{"formula": "BaSi2O5", "source": "measured", "melting point [°C]": 1420}
{"formula": "Cr (electrolytic Cr, 0.1% O, 0.02% C)", "source": "measured", "melting point [°C]": 1900}
{"formula": "HfNi (congruent)", "source": "measured", "melting point [°C]": 1530}
{"formula": "Bi2PdO4 (decomposes above melting point)", "source": "measured", "melting point [°C]": 855}
{"formula": "SrMoO4 (I41/a, scheelite)", "source": "measured", "melting point [°C]": 1490}
{"formula": "BaThO3", "source": "measured", "melting point [°C]": 2299}
{"formula": "Ce2SnSe4 (orthorhombic, incongruent)", "source": "measured", "melting point [°C]": 830}
{"formula": "LiInSe2 (red crystal, composition varies with colour)", "source": "measured", "melting point [°C]": 905.3}
{"formula": "NbB2 (approximate)", "source": "measured", "melting point [°C]": 2900}
{"formula": "CsBr (Pm-3m, CsCl type)", "source": "measured", "melting point [°C]": 640}
{"formula": "PbSe (cubic)", "source": "measured", "melting point [°C]": 1078}
{"formula": "HBr (solid)", "source": "measured", "melting point [°C]": -86}